{"formula": "MoS2 (2D material)", "source": "measured", "Young's modulus [GPa]": 270}
{"formula": "SiC (ceramic, 97-98% pure, with 2-3 wt% Al2O3)", "source": "measured", "Young's modulus [GPa]": 420}